Values from experiment

formula & method & electron mobility [cm²/(V s)] \\
\hline
CdS (hexagonal, highest reported, 300 K) & experiment & 340 \\
ZnO (film, 7.4e+16 carriers per cm³, epitaxial film on a-plane sapphire, Hall) & experiment & 137 \\
GaSb (film, 3.8e+15 carriers per cm³, n-type, LPE layer, Hall, 298 K) & experiment & 7700 \\
In0.5Ga0.5P (zincblende) & experiment & 3300 \\